Laboratory data

## Cr (at T about half the Debye temperature, calorimetric)
Experimental results
Debye temperature: 405 K

## Ne (solid, effective value at T near half the Debye temperature, calorimetric)
Experimental results
Debye temperature: 60 K

## Tl
Experimental results
Debye temperature: 88 K

## Te (low-temperature limit, calorimetric)
Experimental results
Debye temperature: 152 K

## Pb (cubic)
Experimental results
Debye temperature: 96 K

## Nd (elastic, 298 K)
Experimental results
Debye temperature: 154 K

## C (cubic, zero-temperature value, extrapolated from 4 K, elastic)
Experimental results
Debye temperature: 2239.6 K

## In80Sb20 (amorphous, film, vapour-quenched film, calorimetric)
Experimental results
Debye temperature: 61 K

## Mg (hcp)
Experimental results
Debye temperature: 400 K

## V3Si (film, from parallel-resistor fit to resistivity curve, resistivity)
Experimental results
Debye temperature: 299 K

## Ta (fit where Cv is about half the Dulong-Petit value, calorimetric)
Experimental results
Debye temperature: 225 K

## C24HSO4(H2SO4)2 (from in-plane resistivity, approximate Bloch-Gruneisen behaviour, in the basal plane, resistivity)
Experimental results
Debye temperature: 237 K